Values from experiment

[measured] YBa0.8Sr1.2Cu3O7 (nominal O7): superconducting temperature = 80 K
[measured] NbN (Fm-3m, B1, NaCl type): superconducting temperature = 17.3 K
[measured] InLa3 (Pm-3m, L1_2): superconducting temperature = 9.83 K
[measured] HgBa2Ca4Cu5O12 (Hg-1245, onset, annealed in 2000 bar oxygen, optimally doped, unspecified excess oxygen): superconducting temperature = 110 K
[measured] Ti0.98Rh0.02: superconducting temperature = 1.73 K
[measured] Tl0.5Bi0.5Sr2CaCu2O7 (P4/mmm, polycrystal, onset, approximate; nominal Tl:Bi 1:1, oxygen content uncertain): superconducting temperature = 100 K
[measured] Li0.8Ti2.2O3.95: superconducting temperature = 11.1 K
[measured] La1.85Sr0.15CuO4 (ceramic, approximate value, sintered sample): superconducting temperature = 36 K
[measured] HgBa2CuO4 (with unspecified excess oxygen): superconducting temperature = 94 K
[measured] Ba0.6K0.4Fe2As2 (I4/mmm, ThCr2Si2 type): superconducting temperature = 38 K
[measured] V3Si (fast-neutron irradiated 4x10^20 cm^-2, annealed 430 C): superconducting temperature = 4.52 K
[measured] Ta7Mo33W5Re35Ru20 (P42/mnm, σ): superconducting temperature = 6.13 K
[measured] Os (P63/mmc, hP2 Mg type): superconducting temperature = 0.7 K
[measured] Pb0.5Sr2.5Y0.5Ca0.5Cu2O7 (approximate, nominal oxygen content, oxygen deficient): superconducting temperature = 59 K
[measured] Na0.3CoO2(H2O)1.3 (approximate maximum reached during sample ageing; varies with O vacancies): superconducting temperature = 4.5 K
[measured] Tl0.75Pb0.25Sr2CaCu2O7 (onset): superconducting temperature = 70 K